formula	transition pressure (lab-measured) [kbar]
TeO2 (P41212, paratellurite, to orthorhombic P212121 structure, second-order, 300 K)	8.9
Pr (dhcp, to fcc, approximate)	40
ZnSe (to metallic phase, increasing pressure, purity uncertain, 298 K)	139
SiO2 (quartz, to coesite, 1273 K)	28